C0.5H0.5 (amorphous, film, a-C:H, rf-PECVD) | lab-measured | density 1500 kg/m³
H2O (ice, 273 K) | lab-measured | density 916 kg/m³
WO3 (orthorhombic, 298 K) | lab-measured | density 7160 kg/m³
Na2Mg(SO4)2(H2O)4 (blodite) | lab-measured | density 2230 kg/m³
As2O3 | lab-measured | density 3870 kg/m³
Pu (α, 298 K) | lab-measured | density 19800 kg/m³
Ce (γ, 298 K) | lab-measured | density 6770 kg/m³
MgO (Fm-3m, periclase, X-ray density) | lab-measured | density 3580 kg/m³
ZnCrMnO4 (I41/amd) | lab-measured | density 5180 kg/m³
Cu (oxygen-free wrought copper) | lab-measured | density 8940 kg/m³
Sc (hexagonal) | lab-measured | density 2990 kg/m³
PuO2 (298 K) | lab-measured | density 11500 kg/m³
Ga (orthorhombic) | lab-measured | density 5900 kg/m³
In(OH)3 (Im-3, dzhalindite) | lab-measured | density 4410 kg/m³
Ce (Im-3m, bcc, solid at the melting point, 1060 K) | lab-measured | density 6650 kg/m³
YbAs (Fm-3m, NaCl structure) | lab-measured | density 8520 kg/m³